Experimental results

- AgCuSe (orthorhombic, along a, 295 to 373 K): linear thermal expansion coefficient (measured) 15 10⁻⁶/K
- Be (polycrystal, O-30H grade, slight BeO content): linear thermal expansion coefficient (measured) 11 10⁻⁶/K
- BeO (ceramic, 94% dense, 298 to 1273 K): linear thermal expansion coefficient (measured) 9 10⁻⁶/K
- C (P63/mmc, graphite, along a, 298 K): linear thermal expansion coefficient (measured) -1.5 10⁻⁶/K
- Sr3B2SiO8 (powder, along b, 923 K): linear thermal expansion coefficient (measured) 23 10⁻⁶/K
- SiC (P63mc, 4H): linear thermal expansion coefficient (measured) 4.5 10⁻⁶/K
- Au: linear thermal expansion coefficient (measured) 14 10⁻⁶/K
- MoSi2 (ceramic): linear thermal expansion coefficient (measured) 8.2 10⁻⁶/K
- ZrO2 (1400 K): linear thermal expansion coefficient (measured) 12 10⁻⁶/K
- CaCO3 (calcite, in the basal plane, 273 to 373 K): linear thermal expansion coefficient (measured) -6 10⁻⁶/K
- Ni (99.95% Ni + Co, 273 to 373 K): linear thermal expansion coefficient (measured) 13 10⁻⁶/K
- Pb (99.73+% purity, 290 to 373 K): linear thermal expansion coefficient (measured) 29 10⁻⁶/K
- SiC (alpha, 500 K): linear thermal expansion coefficient (measured) 4.2 10⁻⁶/K
- KAlSi3O8 (adularia, along principal axis 3): linear thermal expansion coefficient (measured) -1 10⁻⁶/K
- U (α, orthorhombic, along b, 298 to 923 K): linear thermal expansion coefficient (measured) -9.3 10⁻⁶/K
- BaSi2 (300 to 1373 K): linear thermal expansion coefficient (measured) 8.4 10⁻⁶/K
- Si3N4 (ceramic, cutting tool ceramic): linear thermal expansion coefficient (measured) 3 10⁻⁶/K
- Y0.94Tm0.06AlO3 (6 at% Tm-doped YAP, along c): linear thermal expansion coefficient (measured) 11 10⁻⁶/K
- Xe (solid, 20 K): linear thermal expansion coefficient (measured) 94 10⁻⁶/K
- SiO2 (amorphous, flame fused quartz (Type II), 373 to 573 K): linear thermal expansion coefficient (measured) 0.58 10⁻⁶/K
- BN (F-43m, cubic (zincblende), 600 K): linear thermal expansion coefficient (measured) 3.2 10⁻⁶/K
- NbC (cubic face-centered, 293 to 2073 K): linear thermal expansion coefficient (measured) 6.5 10⁻⁶/K
- Re (P63/mmc, hcp, 298 to 773 K): linear thermal expansion coefficient (measured) 6.1 10⁻⁶/K
- SnO2: linear thermal expansion coefficient (measured) 4.1 10⁻⁶/K